| compound | heat capacity [cal/(mol K)], measured |
|---|---|
| ScCl3 (298 K) | 22 |
| Mg (298 K) | 5.7 |